Reported measurements

As measured, La2CuO4 (powder, orthorhombic, onset, heat-treated 950 C, oxygen-deficient) is found to have a Néel temperature of 250 K.